## CaCO3 (R-3c, calcite, average of 12 structures)
Lab-measured results
unit cell: a = 4.99 Å, c = 17.07 Å

## ZnAl2Se4 (I-4)
Lab-measured results
unit cell: a = 5.5 Å, c = 10.9 Å

## Ti4O7 (α, triclinic, nonconventional body-centred cell)
Lab-measured results
unit cell: a = 5.63 Å, b = 7.2 Å, c = 20.26 Å

## W0.90Re0.10 (Im-3m, A2 (bcc))
Lab-measured results
unit cell: a = 3.16 Å